Values from experiment

- TaC (approximate value): superconducting temperature (measured) 10 K
- Tl0.30WO3 (hexagonal tungsten bronze): superconducting temperature (measured) 2 K
- Nb0.44Ti0.56 (Im-3m, A2 (bcc)): superconducting temperature (measured) 9 K
- Sn (average isotopic mass 119.8): superconducting temperature (measured) 3.724 K